Q: What zone-centre LO phonon has been measured for SrF2?
A: 389 cm⁻¹.

Task: give the experimental result for HgTe (F-43m, zincblende, 300 K).
Answer: zone-centre LO phonon 139 cm⁻¹